{"formula": "BaCO3 (witherite, at about 100 MHz, along b)", "source": "experimental", "static permittivity": 7.38}
{"formula": "LiNbO3 (eps22, unclamped, congruent, in the basal plane, 298 K)", "source": "experimental", "static permittivity": 87}
{"formula": "Ba4Sm9.33Ti18O54 (pseudo-tungsten-bronze, at microwave frequency)", "source": "experimental", "static permittivity": 80}
{"formula": "ZnSe (cubic, -43m)", "source": "experimental", "static permittivity": 8.1}
{"formula": "Li2SO4(H2O) (monoclinic, point group 2, neither constant stress nor constant strain, along Z (33))", "source": "experimental", "static permittivity": 4.95}
{"formula": "BaSO4 (orthorhombic, along [001], 298 K)", "source": "experimental", "static permittivity": 8.52}
{"formula": "K2CO3 (289 K)", "source": "experimental", "static permittivity": 5.6}
{"formula": "Ca0.35Nd0.35Li0.25TiO3 (ceramic, at microwave (GHz) frequency)", "source": "experimental", "static permittivity": 134}
{"formula": "Mg2Sn", "source": "experimental", "static permittivity": 23.75}
{"formula": "LiTaO3 (in the basal plane)", "source": "experimental", "static permittivity": 53.6}
{"formula": "CaO (at 1 kHz and 10 kHz, 273 K)", "source": "experimental", "static permittivity": 12.01}
{"formula": "S (aged, 100 Hz to about 1-10 MHz)", "source": "experimental", "static permittivity": 3.798}
{"formula": "C (Fd-3m, film, diamond, synthetic CVD film)", "source": "experimental", "static permittivity": 5.7}
{"formula": "Sc2O3 (Ia-3, bixbyite)", "source": "experimental", "static permittivity": 14}
{"formula": "Si", "source": "experimental", "static permittivity": 11.4}
{"formula": "Cu2O (293 K)", "source": "experimental", "static permittivity": 7.5}
{"formula": "CsCl", "source": "experimental", "static permittivity": 6.68}
{"formula": "Pr1.14Ba1.86Cu3O7 (at 100 kHz, below 65 K, oxygen content 7-delta)", "source": "experimental", "static permittivity": 15}
{"formula": "K0.47Na0.47Li0.06Nb0.94Bi0.06O3 (ceramic, perovskite, at 1 kHz, pressureless sintered ceramic)", "source": "experimental", "static permittivity": 1461}
{"formula": "Tm2BaZnO5 (at 9.9 GHz)", "source": "experimental", "static permittivity": 16.1}
{"formula": "Pb(Mg0.3333Nb0.6667)0.142Zr0.416Ti0.442O3 (ceramic, perovskite, poled ceramic, constant stress, along poling axis, along c)", "source": "experimental", "static permittivity": 2434}
{"formula": "GaN (P63mc, wurtzite, average)", "source": "experimental", "static permittivity": 10}
{"formula": "Al2O3 (film, at 1 kHz)", "source": "experimental", "static permittivity": 9}
{"formula": "BaTiO3 (in the basal plane)", "source": "experimental", "static permittivity": 3000}